| compound | density [g/cm³], measured |
|---|---|
| BeMg3Al8O16 (P63mc, taaffeite, measured specific gravity, natural crystal) | 3.613 |
| Ba2NaNb5O15 (tungsten bronze) | 5.39 |
| HfO2 (cubic) | 10.43 |
| In (A6, 298 K) | 7.31 |
| Na2C2 | 1.6 |
| SrHBr (P4/nmm, PbFCl type) | 4.24 |
| NaI | 3.677 |
| MoCl5 (monoclinic, 298 K) | 2.93 |
| Pb (Fm-3m, fcc, solid at melting point, 600.6 K) | 11 |
| Cs2LiYCl6 (Ce- or Pr-doped) | 3.3 |
| Nb2O5 | 4.5 |
| NbS2 | 4.6 |